[measured] NaCl (Fm-3m, halite): shear modulus = 15 GPa
[measured] Zn (polycrystal): shear modulus = 42 GPa
[measured] Cd (cast): shear modulus = 24 GPa
[measured] Al (approximate): shear modulus = 24 GPa